Au (Fm-3m, fcc, 600 K) | lab-measured | elastic constant C12 155.5 GPa
ZnTe (F-43m, cubic ZnS structure) | lab-measured | elastic constant C12 40.7 GPa
SiO2 (α-quartz) | lab-measured | elastic constant C12 6.9 GPa
Al2O3 (R-3c, sapphire (corundum), 298 K) | lab-measured | elastic constant C12 160 GPa
MgO (Fm-3m, halite) | lab-measured | elastic constant C12 92 GPa
GaP (300 K) | lab-measured | elastic constant C12 62.53 GPa
HoNi2B2C (77 K) | lab-measured | elastic constant C12 165.3 GPa
Fe3Al (Fm-3m, DO3) | lab-measured | elastic constant C12 130.61 GPa
AgI (β, constant electric field, 298 K) | lab-measured | elastic constant C12 21.3 GPa
TiC | lab-measured | elastic constant C12 110 GPa
Zr (hexagonal, 298 K) | lab-measured | elastic constant C12 72.5 GPa
NaF (295 K) | lab-measured | elastic constant C12 24.3 GPa
HgTe (F-43m, zinc blende) | lab-measured | elastic constant C12 41.54 GPa
CaCO3 (R-3c, calcite) | lab-measured | elastic constant C12 57.9 GPa
LiCl (cubic, 295 K) | lab-measured | elastic constant C12 23.1 GPa
Be (hexagonal, adiabatic, 300 K) | lab-measured | elastic constant C12 26.7 GPa
Zn (hexagonal, 298 K) | lab-measured | elastic constant C12 34.1 GPa
Sc (hcp, 298 K) | lab-measured | elastic constant C12 45.7 GPa
KF (300 K) | lab-measured | elastic constant C12 16 GPa
CdTe (cubic, 300 K) | lab-measured | elastic constant C12 36.5 GPa
Ag0.3Zn0.7 (P63/mmc, hcp) | lab-measured | elastic constant C12 65 GPa
Fe0.92O (Fm-3m, wüstite, 298 K) | lab-measured | elastic constant C12 149.3 GPa
Al2O3 (R-3c, sapphire) | lab-measured | elastic constant C12 162.8 GPa
PbTe (Fm-3m, NaCl structure, 298 K) | lab-measured | elastic constant C12 7.7 GPa